Reported measurements

When P4O6S4 (approximate) is measured, the melting point is 383 K.

When H2O (ice, approximate normal melting point) is measured, the melting point is 273.1 K.

When Ta2C (β, L'3, approximate) is measured, the melting point is 3573 K.

When Tb (β) is measured, the melting point is 1630 K.

When Cu2GeS3 (H.T.) is measured, the melting point is 1210 K.

Researchers measured NiBi (incongruent (peritectic)) and found that its melting point is 928 K.

When La(PO3)3 (incongruent) is measured, the melting point is 1508 K.

Researchers measured NH3 (solid) and found that its melting point is 195 K.

Researchers measured Zn2P2O7 and found that its melting point is 1253 K.

Researchers measured CaTiO3 and found that its melting point is 2243 K.

When Mg3Sb2 (β) is measured, the melting point is 1518 K.

When Mg2Sn (Fm-3m, antifluorite) is measured, the melting point is 1051 K.